Q: What band gap has been measured for Si (film, polycrystalline film, extrapolated to 0 K from slope of ln(n^2/T^3) against 1/T, intrinsic carrier density vs temperature)?
A: 1.2 eV.

Q: What band gap has been measured for GeO2 (amorphous)?
A: 6.0 eV.

Task: give the experimental result for ZnO (P63mc, wurtzite, direct, 300 K).
Answer: band gap 3.4 eV

Q: What band gap has been measured for CdTe (film, film grown at 100-200 C)?
A: 1.6 eV.

Q: What band gap has been measured for Cs2MnGe3Se8 (orthorhombic)?
A: 1.7 eV.

Task: give the experimental result for UO2.
Answer: band gap 2.1 eV

Q: What band gap has been measured for GaP (probably indirect, optical absorption)?
A: 2.2 eV.

Q: What band gap has been measured for ZnS (P63mc, wurtzite, direct, 300 K)?
A: 3.7 eV.

Task: give the experimental result for Ga0.496In0.504P (film, direct, spontaneously ordered (CuPt-like, along [111]), PL peak energy, photoluminescence peak, 298 K).
Answer: band gap 1.8 eV

Q: What band gap has been measured for KBr (cubic)?
A: 7.6 eV.

Task: give the experimental result for Si (liquid-helium temperature where available).
Answer: band gap 1.2 eV

Q: What band gap has been measured for AgSbSe2 (cubic, approximate)?
A: 0.7 eV.

Q: What band gap has been measured for AlP (F-43m, zincblende, 0 K)?
A: 2.5 eV.

Q: What band gap has been measured for Al2O3 (film, PEALD, XPS)?
A: 6.7 eV.

Q: What band gap has been measured for Ag0.18Cu0.82InSe2 (film, solar cell absorber, average in depletion region, external quantum efficiency)?
A: 1.0 eV.

Q: What band gap has been measured for Mg2Sn?
A: 0.3 eV.